Laboratory data

[measured] MgCO3 (R-3c, calcite, single value for anisotropic crystal): linear thermal expansion coefficient = 11 10⁻⁶/K
[measured] Pa (along c, 400 K): linear thermal expansion coefficient = 4.4 10⁻⁶/K
[measured] Al (mean from 0 °C, 83.15 to 273.15 K): linear thermal expansion coefficient = 18.1 10⁻⁶/K
[measured] Cd (in the basal plane, 300 K): linear thermal expansion coefficient = 19.6 10⁻⁶/K
[measured] U (β, 1000 K): linear thermal expansion coefficient = 17.3 10⁻⁶/K
[measured] Be (polycrystal, hot isostatically pressed, I-70A grade): linear thermal expansion coefficient = 11.5 10⁻⁶/K
[measured] Si3N4 (ceramic, sintered, density 3.1 g/cm3, 300 to 1260 K): linear thermal expansion coefficient = 3.2 10⁻⁶/K
[measured] La0.84Sr0.16Mn0.6Co0.4O3: linear thermal expansion coefficient = 13.65 10⁻⁶/K
[measured] ZrO2 (P21/c, baddeleyite): linear thermal expansion coefficient = 7.56 10⁻⁶/K
[measured] Au (electrodeposit): linear thermal expansion coefficient = 14.2 10⁻⁶/K
[measured] Ir (Fm-3m, fcc): linear thermal expansion coefficient = 6.4 10⁻⁶/K
[measured] ZnSe (F-43m, zincblende, 300 K): linear thermal expansion coefficient = 7.7 10⁻⁶/K
[measured] Al2O3 (ceramic, 99.5% Al2O3 ceramic, 1050 to 1472 K): linear thermal expansion coefficient = 9.72 10⁻⁶/K
[measured] Zn (sheet): linear thermal expansion coefficient = 26.1 10⁻⁶/K
[measured] PrN: linear thermal expansion coefficient = 13 10⁻⁶/K
[measured] TiC (mean value): linear thermal expansion coefficient = 9 10⁻⁶/K
[measured] Si3N4 (α, 298 to 773 K): linear thermal expansion coefficient = 2.11 10⁻⁶/K
[measured] AlN (hexagonal, 293 to 773 K): linear thermal expansion coefficient = 4.8 10⁻⁶/K
[measured] BaPrCo2O6 (oxygen-deficient (O6-δ), below about 250 °C, before chemical expansion onset): linear thermal expansion coefficient = 19.3 10⁻⁶/K
[measured] Lu2W3O12 (intrinsic (lattice) value, mean over axes): linear thermal expansion coefficient = -6.8 10⁻⁶/K
[measured] ZrC (773 K): linear thermal expansion coefficient = 6.1 10⁻⁶/K
[measured] Mg (approximate): linear thermal expansion coefficient = 27 10⁻⁶/K
[measured] GaAs (F-43m, sphalerite, mean linear coefficient, alpha_1000): linear thermal expansion coefficient = 6.7 10⁻⁶/K
[measured] MgO: linear thermal expansion coefficient = 11 10⁻⁶/K
[measured] Cd (in the basal plane, 273 K): linear thermal expansion coefficient = 20 10⁻⁶/K
[measured] Sb (in the basal plane, 300 K): linear thermal expansion coefficient = 8.31 10⁻⁶/K
[measured] Ir (293 K): linear thermal expansion coefficient = 6.41 10⁻⁶/K
[measured] Th0.95Zr0.05O2 (Fm-3m, fluorite, 293 to 1473 K): linear thermal expansion coefficient = 9.24 10⁻⁶/K
[measured] Pt (373 K): linear thermal expansion coefficient = 9.1 10⁻⁶/K
[measured] NaI (Fm-3m, NaCl structure, 100 K): linear thermal expansion coefficient = 34.8 10⁻⁶/K
[measured] Si ((111) substrate): linear thermal expansion coefficient = 2.6 10⁻⁶/K
[measured] MgO (1673 K): linear thermal expansion coefficient = 16.9 10⁻⁶/K